Reported measurements

By experiment, one obtains for Cr2GeC (P63/mmc, H-phase, for Cr-Ge) a bond length of 2.63 Å. By experiment, one obtains for K2HfF6 (for Hf-F) a bond length of 1.991 Å. By experiment, one obtains for Al9Co2Sr (P6/mmm, for Co-Al) a bond length of 2.28 Å. By experiment, one obtains for MoNCl3 (P-1, shortest Mo-N, at Mo(1), for Mo-N) a bond length of 1.639 Å. Measurements on Cs(XeOF4)3F (Pa-3, mean of terminal Xe-F bonds, for Xe-F) yield a bond length of 1.9 Å. Measurements on CaUO4 (R-3m, rhombohedral, shortest U-O bond, for U-O) yield a bond length of 1.963 Å. Measurements on Na10Be4Si4O17 (P-43m, Si-O(1), three per tetrahedron, for Si-O) yield a bond length of 1.652 Å. By experiment, one obtains for Al14Gd5Si (P63/mmc, powder, Ni3Sn type, Al site shared with Si, for Gd-Al) a bond length of 3.08 Å. By experiment, one obtains for BN (r-BN, for B-N) a bond length of 1.44 Å. By experiment, one obtains for Co (α, hP2, for Co-Co, 298 K) a bond length of 2.497 Å. By experiment, one obtains for UHg2 (P6/mmm, hP3-UHg2 type, for Hg-Hg) a bond length of 2.873 Å. Measurements on CsICl2 (six nearest Cl neighbours of Cs, for Cs-Cl) yield a bond length of 3.66 Å. Measurements on La0.7Sr0.3Mn0.9Ti0.1O3 (for Mn-O, 298 K) yield a bond length of 1.9621 Å. By experiment, one obtains for BNS2Cl6 (P21/c, S1-N bond in cation, for S-N) a bond length of 1.532 Å. By experiment, one obtains for NiSO4 (Cmcm, orthorhombic, two shorter Ni-O(I) bonds of NiO6 octahedron, for Ni-O) a bond length of 1.99 Å. Measurements on Co (hexagonal, for Co-Co) yield a bond length of 2.505 Å. Measurements on Pd5B2 (C2/c, monoclinic, for Pd-B) yield a bond length of 2.18 Å. By experiment, one obtains for SiO2 (P42/mnm, stishovite, two longer bonds of SiO6 octahedron, for Si-O) a bond length of 1.81 Å. By experiment, one obtains for Mn (β-Mn (cP20-Mn), between Mn atoms at Wyckoff position 8c, for Mn-Mn) a bond length of 2.365 Å. Measurements on Fe2Zr (crystallographic value, for Zr-Fe) yield a bond length of 2.931 Å. Measurements on NdP5O14 (P21/c, average, 8-coordinate Nd, for Nd-O) yield a bond length of 2.43 Å. By experiment, one obtains for Mg2SiO4 (Pnma, olivine, M1 site, mean of six, for Mg-O) a bond length of 2.094 Å. By experiment, one obtains for Yb0.5Eu0.5Fe2O4 (R-3m, YbFe2O4 type, shortest Fe-O, to apical O(1), for Fe-O) a bond length of 1.925 Å. By experiment, one obtains for W2B (I4/mcm, CuAl2 type, for W-W) a bond length of 2.666 Å. By experiment, one obtains for Tl (Im-3m, bcc, for Tl-Tl) a bond length of 3.37 Å. By experiment, one obtains for MnPt (disordered, for Mn-Mn) a bond length of 2.749 Å. Measurements on CsI (solid compared with melt, probably near melting point, for Cs-I) yield a bond length of 4.08 Å. By experiment, one obtains for Ho2Si2O7 (RE Di B, mean over SiO4 tetrahedron, first and second Si sites, for Si-O) a bond length of 1.64 Å. Measurements on CaCO3 (for C-O) yield a bond length of 1.282 Å. Measurements on K2Sn2O3 (R-3m, rhombohedral, for Sn-O) yield a bond length of 2.03 Å. Measurements on UNi2Ge2 (I4/mmm, ThCr2Si2 type, for U-Ni) yield a bond length of 3.128 Å. By experiment, one obtains for K2PaF7 (C2/c, shortest of several Pa-F distances, for Pa-F) a bond length of 2.13 Å.